Laboratory data

Ag2S by measurement -> band gap 1.03 eV
SrTiO3 by measurement -> band gap 3.4 eV
BiOI (P4/nmm, matlockite, approximate value) by measurement -> band gap 1.7 eV
Ga0.68Al0.32As (film, direct, electroreflectance, 300 K) by measurement -> band gap 1.8 eV
CdS (film, direct, n-type) by measurement -> band gap 2.42 eV
InSb (direct, low temperature) by measurement -> band gap 0.23 eV
Mg2CoH5 (empty Mg p-states to valence band edge, X-ray absorption and emission) by measurement -> band gap 2.0 eV
Cu2BaSnS4 (trigonal) by measurement -> band gap 1.96 eV